formula, source, static permittivity
"SiO2 (amorphous, vitreous silica)", lab-measured, 4
"TiO2 (titania waveguide filling, microwave, 7.8-10.7 GHz)", lab-measured, 100